[measured] CdS (film, cubic (zincblende), chemical bath deposited on glass, annealed in H2+N2 at 400 C, optical transmission and reflection, 298 K): optical gap = 2.35 eV
[measured] CdGeAs2 (amorphous, photon energy where absorption coefficient is 100 cm-1, 298 K): optical gap = 0.82 eV
[measured] SbSeI (optical absorption): optical gap = 1.63 eV
[measured] CdO (film, 3.5e+20 carriers per cm³, spray pyrolysis, 30 mL solution, Tauc plot): optical gap = 2.12 eV
[measured] Cs2AgBiBr6 (powder): optical gap = 2.06 eV
[measured] NiO (film, direct, annealed at 300 C in air, Tauc plot, 298 K): optical gap = 3.85 eV
[measured] Bi1.04Cu1.05Se0.99I0.01O (diffuse reflectance): optical gap = 0.83 eV
[measured] C0.6H0.4 (amorphous, film, a-C:H, rf-PECVD): optical gap = 1.2 eV